compound	static permittivity (experimental)
NaNO2 (orthorhombic, eps11, clamped, along a)	8
BaFeF4 (at 100 MHz, along c, 298 K)	8
Na0.47K0.47Li0.06Nb0.94Ta0.06O3 (ceramic)	570
MgNb2O6 (ceramic, at microwave frequencies)	21.4
NaBi(MoO4)2 (I41/a, scheelite type, along a)	37
BaSO4 (barite, radio frequency, nine natural samples, along a)	7.85
Sr0.75Ba0.25Nb2O6 (tetragonal 4mm, at 15 MHz, along c)	3400
Si (approximate, about 1 kHz to 1 MHz, 298 K)	11